formula & method & monoclinic angle β [°] \\
\hline
CuSeO3 (form III) & experiment & 99 \\
SiP2O7 (AIV (monoclinic, P21/n)) & experiment & 91 \\
Lu2S3 (Er3ScS6 type, high-pressure form) & experiment & 109 \\
PaF4 & experiment & 126 \\
Ca3GeO5 (3M) & experiment & 116 \\
Na3In(PO4)2 (high-temperature, monoclinic) & experiment & 90 \\
EuGa2As2 (monoclinic, 100 K) & experiment & 95 \\
PbWO4 (III (high-pressure form)) & experiment & 91 \\
PtF4 (monoclinic) & experiment & 92 \\
K(VO)V(HPO4)3(H2O)2 (P2_1/n setting) & experiment & 96 \\
BiCo2BP2O10 & experiment & 108 \\
BaCdCrF7 (BaMnGaF7 type) & experiment & 91 \\